Measured properties

Mg (P63/mmc, polycrystal, hcp) by measurement -> Poisson's ratio 0.29
BiCuSeO (P4/nmm, 298 K) by measurement -> Poisson's ratio 0.25
Sm0.91Y0.09S (Fm-3m, polycrystal, NaCl type) by measurement -> Poisson's ratio 0.172
Fe (polycrystal, 293 K) by measurement -> Poisson's ratio 0.29
SiO2 (amorphous, film, thermal oxide, approximate) by measurement -> Poisson's ratio 0.2
Cd (isotropic aggregate, 293 K) by measurement -> Poisson's ratio 0.3
Ge (p-type, stress along [111], along [111], 298 K) by measurement -> Poisson's ratio 0.156
NaCl (Voigt average from experimental elastic constants) by measurement -> Poisson's ratio 0.23
Mg (120 K) by measurement -> Poisson's ratio 0.28
Pd64Ni16P20 (amorphous) by measurement -> Poisson's ratio 0.4
V by measurement -> Poisson's ratio 0.365
Y2O3 (polycrystal, cubic, 298 K) by measurement -> Poisson's ratio 0.292